Experimental results

compound & method & density [g/cm³] \\
\hline
Na9Sb(Ge2Te6)2 (monoclinic, X-ray density from lattice parameters) & experiment & 4.4 \\
Ru (hcp, marked uncertain, 298 K) & experiment & 12 \\
YPO4 (I41/amd, xenotime (zircon type), 299 K) & experiment & 4.3 \\
Cu13Ge2Fe2S16 (germanite, cubic) & experiment & 4.5 \\